Band gap
- Ca3N2: 1.55 eV
- CaHg5: 0 eV